La (atomisation enthalpy at 298.15 K, 298.15 K) by measurement -> cohesive energy 432 kJ/mol
Y (atomisation enthalpy at 298 K, 298 K) by measurement -> cohesive energy 421 kJ/mol
GaSb (F-43m, zincblende, atomization enthalpy from thermochemical data, 298 K) by measurement -> cohesive energy 584 kJ/mol
Y (standard enthalpy of atomisation) by measurement -> cohesive energy 431 kJ/mol
Ca (standard enthalpy of atomisation, not 0 K energy) by measurement -> cohesive energy 178.2 kJ/mol
Th (sublimation enthalpy to atomic gas at 298 K, 298 K) by measurement -> cohesive energy 602 kJ/mol
Sm (atomisation enthalpy at 298 K, 298 K) by measurement -> cohesive energy 206.7 kJ/mol
Rb by measurement -> cohesive energy 80.9 kJ/mol
Gd (P63/mmc, A3) by measurement -> cohesive energy 400 kJ/mol
Se (atomisation enthalpy at 298.15 K, 298.15 K) by measurement -> cohesive energy 236.1 kJ/mol
Zr (atomisation enthalpy at 298 K, 298 K) by measurement -> cohesive energy 608.8 kJ/mol
Zn (0 K) by measurement -> cohesive energy 129.9 kJ/mol
Ru (hcp, atomization enthalpy at 298.15 K, not 0 K, 298.15 K) by measurement -> cohesive energy 640 kJ/mol
Mn (heat of atomization at 25 C, 298 K) by measurement -> cohesive energy 285 kJ/mol
Mg (standard atomisation enthalpy at 298 K, 298 K) by measurement -> cohesive energy 146 kJ/mol
Cs (enthalpy of atomization at 298 K, 298 K) by measurement -> cohesive energy 78.2 kJ/mol
Ca (enthalpy of formation of monatomic gas at 298 K, 298 K) by measurement -> cohesive energy 177.8 kJ/mol
K (standard enthalpy of atomization, not 0 K) by measurement -> cohesive energy 89.62 kJ/mol
V (Im-3m, A2 (bcc), enthalpy of sublimation at 298 K, 298 K) by measurement -> cohesive energy 514.2 kJ/mol
Na (enthalpy of atomization at 298 K, 298 K) by measurement -> cohesive energy 108 kJ/mol
K (standard enthalpy of atomisation, 298 K) by measurement -> cohesive energy 89.2 kJ/mol
V (enthalpy of atomization) by measurement -> cohesive energy 515 kJ/mol
B (sublimation enthalpy to atoms at 298 K, 298 K) by measurement -> cohesive energy 571.1 kJ/mol
NbC (Fm-3m, B1) by measurement -> cohesive energy 1570 kJ/mol